{"formula": "NaAlSi3O8 (albite, along normal to (010), 293 to 1273 K)", "source": "measured", "linear thermal expansion coefficient [10⁻⁶/K]": 6.1}
{"formula": "WSi2 (along a)", "source": "measured", "linear thermal expansion coefficient [10⁻⁶/K]": 7.1}
{"formula": "LiNbO3 (R3c, congruent composition, Li/Nb = 0.944, along c, 300 K)", "source": "measured", "linear thermal expansion coefficient [10⁻⁶/K]": 4.1}
{"formula": "Pt", "source": "measured", "linear thermal expansion coefficient [10⁻⁶/K]": 9.56}
{"formula": "V (99.8% pure, 293 K)", "source": "measured", "linear thermal expansion coefficient [10⁻⁶/K]": 8.7}
{"formula": "Mg2Al4Si5O18 (cordierite, along c)", "source": "measured", "linear thermal expansion coefficient [10⁻⁶/K]": -0.9}
{"formula": "HoB4", "source": "measured", "linear thermal expansion coefficient [10⁻⁶/K]": 7.6}
{"formula": "ZrC (Fm-3m, B1)", "source": "measured", "linear thermal expansion coefficient [10⁻⁶/K]": 6.93}
{"formula": "Be (298 to 873 K)", "source": "measured", "linear thermal expansion coefficient [10⁻⁶/K]": 16.5}
{"formula": "As0.3Se0.7 (amorphous)", "source": "measured", "linear thermal expansion coefficient [10⁻⁶/K]": 27.3}
{"formula": "Th0.961U0.039O2 (Fm-3m, fluorite, 293 to 1623 K)", "source": "measured", "linear thermal expansion coefficient [10⁻⁶/K]": 10.09}
{"formula": "CoSb (300 K)", "source": "measured", "linear thermal expansion coefficient [10⁻⁶/K]": 12.5}
{"formula": "TiS2 (P-3m1, C6 (CdI2 type), near-stoichiometric, slightly Ti-rich, along c, 298 K)", "source": "measured", "linear thermal expansion coefficient [10⁻⁶/K]": 19.4}
{"formula": "SiC (abrasive grain)", "source": "measured", "linear thermal expansion coefficient [10⁻⁶/K]": 4.5}
{"formula": "Y2BaCuO5 (powder, along b, 298 to 723 K)", "source": "measured", "linear thermal expansion coefficient [10⁻⁶/K]": 10.9}
{"formula": "Ga2O3 (β, along [010], 298 K)", "source": "measured", "linear thermal expansion coefficient [10⁻⁶/K]": 1.68}
{"formula": "C (graphite, in the basal plane, 273 K)", "source": "measured", "linear thermal expansion coefficient [10⁻⁶/K]": -1.3}
{"formula": "InSe (in the basal plane, 300 K)", "source": "measured", "linear thermal expansion coefficient [10⁻⁶/K]": 16}
{"formula": "Al2O3 (ceramic, typical structural ceramic, 298 K)", "source": "measured", "linear thermal expansion coefficient [10⁻⁶/K]": 6.8}
{"formula": "Cd (hcp, 273 to 373 K)", "source": "measured", "linear thermal expansion coefficient [10⁻⁶/K]": 30}
{"formula": "KF (Fm-3m, NaCl structure, 200 K)", "source": "measured", "linear thermal expansion coefficient [10⁻⁶/K]": 27.8}
{"formula": "U (α, along b, 273 to 573 K)", "source": "measured", "linear thermal expansion coefficient [10⁻⁶/K]": -1.3}
{"formula": "MgF2 (along c, 400 K)", "source": "measured", "linear thermal expansion coefficient [10⁻⁶/K]": 14.49}
{"formula": "Si3N4 (polycrystal, α, 293 K)", "source": "measured", "linear thermal expansion coefficient [10⁻⁶/K]": 0.8}
{"formula": "InAs (F-43m, zincblende, 300 K)", "source": "measured", "linear thermal expansion coefficient [10⁻⁶/K]": 4.5}
{"formula": "Sn (293 to 473 K)", "source": "measured", "linear thermal expansion coefficient [10⁻⁶/K]": 24.2}
{"formula": "SiO2 (amorphous, mean, from total elongation 0-100 °C, 273 to 373 K)", "source": "measured", "linear thermal expansion coefficient [10⁻⁶/K]": 0.5}
{"formula": "Cd (along c, 200 K)", "source": "measured", "linear thermal expansion coefficient [10⁻⁶/K]": 57.5}
{"formula": "Ni (273 to 573 K)", "source": "measured", "linear thermal expansion coefficient [10⁻⁶/K]": 14}
{"formula": "Si (substrate, along [100])", "source": "measured", "linear thermal expansion coefficient [10⁻⁶/K]": 2.4}
{"formula": "LiGaO2 (orthorhombic, along c)", "source": "measured", "linear thermal expansion coefficient [10⁻⁶/K]": 7}
{"formula": "Na0.99Rb0.01Cl (NaCl doped with 1% Rb, 285 K)", "source": "measured", "linear thermal expansion coefficient [10⁻⁶/K]": 39.1}